Experimental results

compound & method & activation energy of diffusion [eV] \\
\hline
NiAl (β, for Ni, 1273 to 1623 K) & experiment & 3.183 \\
Ni0.67Cr0.33 (fcc, for Cr, 1223 to 1573 K) & experiment & 2.32 \\
GaP (F-43m, zincblende, for S) & experiment & 4.7 \\
Ge (for Tl, 1073 to 1203 K) & experiment & 3.42 \\
Si (amorphous, film, a-Si:H, 15.4 at.% H, n-type, 1e-2 PH3/SiH4 in gas, for H) & experiment & 1.49 \\
PbS (synthetic sulfide, from exchange kinetics with fluid sulfur phase, for S) & experiment & 1.21 \\
Si (low dopant concentration, for Tl) & experiment & 3.9 \\
Au (for Au) & experiment & 1.71 \\
FeO (Fm-3m, NaCl type, for O) & experiment & 3.9 \\
Si (intrinsic, neutral-vacancy term, for P) & experiment & 3.66 \\
GaAs (for Li) & experiment & 1 \\
Ag (for He, 775 to 1075 K) & experiment & 1.5 \\